CsBr by measurement -> melting point 905 K
ZrO2 by measurement -> melting point 2963 K
CsClO3 (β) by measurement -> melting point 615 K
LiOH by measurement -> melting point 735 K
CsBr (Pm-3m, CsCl type) by measurement -> melting point 905 K
Na2SO4(H2O)10 (mirabilite, incongruent, peritectic at 0.1 MPa) by measurement -> melting point 305.5 K
Ar (solid) by measurement -> melting point 83.75 K
MgO (Fm-3m, periclase) by measurement -> melting point 3072 K
TlBr (cubic) by measurement -> melting point 734 K
SiO2 (cristobalite) by measurement -> melting point 1999 K
Ti4O7 by measurement -> melting point 1950 K
PbSe by measurement -> melting point 1350 K